As measured, SiC (P63mc, 6H, for Al, 2073 to 2523 K) is found to have an activation energy of diffusion of 4.9 eV.